composition & method & activation energy of diffusion [meV] \\
\hline
Ti64Co32H79.4 (Fd-3m, E93, for H, 210 to 290 K) & experiment & 225 \\
Ta (Im-3m, bcc, for D) & experiment & 160 \\
LiFePO4 (olivine, for Li) & experiment & 630 \\
Mg2NiH3.72 (β, for H, 210 to 480 K) & experiment & 250 \\